Laboratory data

Experiments find that Ca2Zn(AsO4)2(H2O)2 (zincroselite) has a unit cell of a = 5.832 Å, b = 12.889 Å, c = 5.644 Å.

Experiment gives Hg0.84Re0.16Ba2Ca2Cu3O8 (powder, 1223, nominal composition, oxygen content 8+x not determined) a unit cell of a = 3.857 Å, c = 15.69 Å.

Experiments find that TmFeZn9O12 (R-3m, (1,9)-type) has a unit cell of a = 3.294 Å, c = 87.77 Å.

Experiments find that HfTe2 (P-3m1, CdI2 type) has a unit cell of a = 3.951 Å, c = 6.659 Å.

Experiments find that SmPt1.1Ga2.9 (I4/mmm, BaAl4 type) has a unit cell of a = 4.227 Å, c = 10.555 Å.

Experiment gives Pr0.9Ca0.1MnO3 (298 K) a unit cell of a = 5.442 Å, b = 5.617 Å, c = 7.635 Å.

Experiment gives FePO4 (quartz type (C8)) a unit cell of a = 5.04 Å.

Experiments find that Na3VO4 (β orthorhombic) has a unit cell of a = 7.04 Å, b = 12.1 Å, c = 5.57 Å.

Experiment gives NbBr4 (orthorhombic) a unit cell of b = 9.31 Å.

Experiments find that W2Ni (γ, body-centered tetragonal) has a unit cell of a = 10.4 Å, c = 10.9 Å.

Experiments find that (NH4)2Ca(PO3(OH))2(H2O) (mundrabillaite) has a unit cell of a = 8.643 Å, b = 8.184 Å, c = 6.411 Å.

Experiment gives (NH4)3NbOF6 (Fm-3m, cubic) a unit cell of a = 9.31 Å.